{"formula": "SiO2 (amorphous, film, CVD from SiCl2H2 + N2O at 900 C, contains Cl)", "source": "experimental", "density [g/cm³]": 2.2}
{"formula": "CaMgSi2O6 (C2/c, diopside)", "source": "experimental", "density [g/cm³]": 3.25}
{"formula": "Pd0.953Ru0.047", "source": "experimental", "density [g/cm³]": 12.07}
{"formula": "K2Mn2(SO4)3 (manganolangbeinite)", "source": "experimental", "density [g/cm³]": 3.06}